Experimental results

[lab-measured] Bi2Te3 (R-3m, trigonal, layered): unit cell = a = 4.38 Å, c = 30.36 Å
[lab-measured] KSr2Nb3O10: unit cell = a = 7.821 Å, b = 7.765 Å, c = 29.989 Å
[lab-measured] K2Nb3S6 (powder, LiNbS2 or KNbSe2 type): unit cell = a = 3.345 Å, c = 16.22 Å
[lab-measured] NaAlSi3O8 (albite, synthetic, grown at 352 C for 1 day): unit cell = a = 8.142 Å, b = 12.808 Å, c = 7.153 Å
[lab-measured] LaVO3 (tetragonal): unit cell = a = 5.535 Å, c = 7.83 Å
[lab-measured] Li6UO6 (R-3): unit cell = a = 8.381 Å
[lab-measured] Mg2Ni (hexagonal): unit cell = a = 5.205 Å, c = 13.236 Å
[lab-measured] KFe3(SO4)2(OH)6 (jarosite): unit cell = a = 7.3 Å, c = 17.21 Å